{"formula": "FeSi2 (polycrystal, 1073 to 1173 K)", "source": "measured", "thermal conductivity [W/(cm K)]": 0.08}
{"formula": "Zn (300 K)", "source": "measured", "thermal conductivity [W/(cm K)]": 1.21}
{"formula": "Sn (low temperature, purity-dependent, 4.2 K)", "source": "measured", "thermal conductivity [W/(cm K)]": 56}
{"formula": "SiC (hexagonal)", "source": "measured", "thermal conductivity [W/(cm K)]": 4.9}
{"formula": "LiF", "source": "measured", "thermal conductivity [W/(cm K)]": 0.103}
{"formula": "Pt (1100 K)", "source": "measured", "thermal conductivity [W/(cm K)]": 0.76}
{"formula": "SiC (P63mc, 6H, along a, 298 K)", "source": "measured", "thermal conductivity [W/(cm K)]": 4.9}
{"formula": "Ge (n-type, 77 K)", "source": "measured", "thermal conductivity [W/(cm K)]": 3.5}
{"formula": "Si (p-type, 4.2e14 cm-3 B, peak value, sample 2M, 25 K)", "source": "measured", "thermal conductivity [W/(cm K)]": 43}
{"formula": "Tb (P63/mmc, hcp, 298 K)", "source": "measured", "thermal conductivity [W/(cm K)]": 0.111}
{"formula": "CdGeAs2 (I-42d, chalcopyrite)", "source": "measured", "thermal conductivity [W/(cm K)]": 0.042}
{"formula": "UO2 (Fm-3m, fluorite, 1270 K)", "source": "measured", "thermal conductivity [W/(cm K)]": 0.03}